Values from experiment

| composition | superconducting temperature [K], measured |
|---|---|
| BaPb0.75Bi0.25O3 (tetragonal) | 12 |
| Nb0.3Mo0.7 (Im-3m, bcc) | 0.016 |
| Nb0.26Re0.74 (I-43m, α-Mn type (χ phase)) | 7.2 |
| Mo0.6Re0.4 | 12.2 |
| Y0.8Ca0.2Ba2Cu2.85Ni0.15O7 (ceramic, nominal composition, oxygen content 7-delta) | 76.3 |
| Bi2Sr2Ca2Cu3O10 (film, Bi-2223, zero resistance) | 86 |
| Cu2Mo6Se8 (Chevrel phase) | 5.6 |
| CeCu2Si2 | 0.5 |
| (V0.93Ce0.07)3Ga (Pm-3n, Cr3Si type) | 7.5 |
| Nb0.25V0.1Ti0.65 (Im-3m, β (bcc)) | 8 |
| TlBa2CaCu2O7 | 92 |
| ThC1.45 | 8.2 |
| Tl2Ba2CuO6 (I4/mmm, polycrystal, onset, prepared at 875 C, small BaCuO2 impurity) | 84 |
| Ir2Lu | 2.47 |
| Ag0.16Zn0.84 | 0.09 |
| Ba4C60 (Immm, orthorhombic, minority phase in multiphase sample, 20% superconducting volume fraction) | 6.8 |